Values from experiment

- CoCrFeMnNi (polycrystal): Young's modulus (measured) 203 GPa
- Fe0.728Ga0.272 (along [111]): Young's modulus (measured) 334 GPa
- Pu (α, monoclinic): Young's modulus (measured) 107 GPa
- Ni76P24 (amorphous): Young's modulus (measured) 95 GPa